U (α, shortest bonds, for U-U) by measurement -> bond length 2.76 Å
OsSe2 (Pa-3, pyrite type, for Os-Se) by measurement -> bond length 2.48 Å
Eu3O4 (Eu2SrO4 type, shortest, Eu3+ site 2, for Eu-O) by measurement -> bond length 2.295 Å
Na2La(SiO4)(OH) (Pnma, orthorhombic, Pnma, average over 8-coordinate La site, for La-O) by measurement -> bond length 2.59 Å
Hf (P63/mmc, α, close-packed hexagonal, for Hf-Hf) by measurement -> bond length 3.131 Å
AlPO4(H2O)1.5 (Pbca, mean for P(2) tetrahedron, for P-O) by measurement -> bond length 1.524 Å
Fe2Zr (crystallographic value, for Zr-Zr) by measurement -> bond length 3.061 Å
Sn0.9Mo4O6 (NaMo4O6 type, short apex-apex distance of paired chain, for Mo-Mo) by measurement -> bond length 2.61 Å